Experimental results

[lab-measured] Cr (enthalpy of atomization): cohesive energy = 398 kJ/mol
[lab-measured] Na (standard enthalpy of vaporization to monatomic gas at 298 K, 298 K): cohesive energy = 107 kJ/mol
[lab-measured] Pr (standard enthalpy of atomization, 298 K): cohesive energy = 355.6 kJ/mol
[lab-measured] Y (atomisation enthalpy at 298 K, 298 K): cohesive energy = 423 kJ/mol
[lab-measured] B (enthalpy of atomisation at 298.15 K, 298 K): cohesive energy = 559 kJ/mol
[lab-measured] Na (enthalpy of atomization at 25 °C, 298 K): cohesive energy = 108 kJ/mol
[lab-measured] Th (enthalpy of atomisation): cohesive energy = 575.3 kJ/mol
[lab-measured] Sn (standard enthalpy of atomization at 298 K, 298 K): cohesive energy = 301 kJ/mol
[lab-measured] La (atomization enthalpy at 298 K, not 0 K, 298 K): cohesive energy = 431 kJ/mol
[lab-measured] Y (atomisation enthalpy at 298 K, from standard state, 298 K): cohesive energy = 424.7 kJ/mol
[lab-measured] Pb (Fm-3m, fcc, sublimation enthalpy at 298 K, 298 K): cohesive energy = 195.2 kJ/mol
[lab-measured] Pd (atomization enthalpy of standard state, 298 K): cohesive energy = 376.6 kJ/mol